Measured properties

formula, source, formation enthalpy [kJ/mol]
WCl2 (298 K), experimental, -250.8
Ge3N4 (298 K), experimental, -65.27
"BaS (Fm-3m, B1, 298 K)", experimental, -464
Fe2P (298 K), experimental, -160.25
"SbI3 (hexagonal, 298 K)", experimental, -100.4
"U(OH)4 (amorphous, 298 K)", experimental, -1668
Cr2(SO4)3 (298 K), experimental, -3025
ZrB2 (298 K), experimental, -320.6
PI3 (298 K), experimental, -45.2
UO2Cl2(H2O) (298 K), experimental, -1559.8
Cu2S (298 K), experimental, -79.29
ThOBr2 (298 K), experimental, -1146.4
"Ag2S (orthorhombic, 298 K)", experimental, -32.59
LiF (standard enthalpy), experimental, -612
"HgS (black, 298 K)", experimental, -54.01
Tb2O3 (C-type), experimental, -1864
MnFe2O4 (298 K), experimental, -1226.3
"FeS (troilite, 298.15 K)", experimental, -101.3
BN (298 K), experimental, -254
InI3, experimental, -236
Ca4Al2O7(H2O)19 (298 K), experimental, -10079
"TaBr5 (Pbam, orthorhombic, 298 K)", experimental, -598.3
"MgSO4(H2O) (C2/c, kieserite, 298 K)", experimental, -1602.1
"BaS (cubic, 298 K)", experimental, -463.6